ZnTe (298 K) | lab-measured | standard entropy 18.6 cal/(mol K)
AlN (298.15 K) | lab-measured | standard entropy 4.8 cal/(mol K)
CdBr2 (298 K) | lab-measured | standard entropy 34.4 cal/(mol K)
VC0.88 (corrected for free carbon, 298.15 K) | lab-measured | standard entropy 6.61 cal/(mol K)
MgCl2 | lab-measured | standard entropy 21.2 cal/(mol K)
NiSi (298 K) | lab-measured | standard entropy 10.634 cal/(mol K)
RbClO4 (298 K) | lab-measured | standard entropy 39.2 cal/(mol K)
ZnBr2 (298 K) | lab-measured | standard entropy 33.1 cal/(mol K)
NiTi2 (fcc, 298 K) | lab-measured | standard entropy 20 cal/(mol K)
BaO2 (298 K) | lab-measured | standard entropy 22.62 cal/(mol K)
Sn (grey, 298 K) | lab-measured | standard entropy 10.7 cal/(mol K)
CdSe (298 K) | lab-measured | standard entropy 19.9 cal/(mol K)
TiO2 (298 K) | lab-measured | standard entropy 12.4 cal/(mol K)
CaTiSiO5 (298 K) | lab-measured | standard entropy 30.9 cal/(mol K)
MgCl2 (R-3m, CdCl2 type, 298 K) | lab-measured | standard entropy 21.4 cal/(mol K)
Mg3N2 (α, 298 K) | lab-measured | standard entropy 21.8 cal/(mol K)